Experimental results

Sn (I41/amd, β, along a, 300 K) | measured | linear thermal expansion coefficient 16 10⁻⁶/K
SiC (ceramic, sintered, 298 K) | measured | linear thermal expansion coefficient 2 10⁻⁶/K
AlN (P63mc, wurtzite) | measured | linear thermal expansion coefficient 4.5 10⁻⁶/K
Al2O3 (polycrystal, 200 to 273 K) | measured | linear thermal expansion coefficient 4.1 10⁻⁶/K